| Compound | Band gap (eV) |
|---|---|
| Pt2Y | 0 |
| KYGeS4 | 3.15 |